[experimental] Cu2ZnSnS4 (powder, 2p3/2, ball-milled powder, for Zn): core-level binding energy = 1021.5 eV
[experimental] Rb (L3, for Rb): core-level binding energy = 1806 eV